Measured properties

## Li(N2H5)SO4 (at 546 nm, along b, 298 K)
Lab-measured results
refractive index: 1.5354